Experiments find that Ta2O5 (film, anodic oxidation) has a static permittivity of 27.